Si ((111) face, n-type, epitaxial single-crystal CoSi2, with CoSi2) by measurement -> Schottky barrier for electrons 0.64 eV
GaAs (n-type, with Hf, 300 K) by measurement -> Schottky barrier for electrons 0.72 eV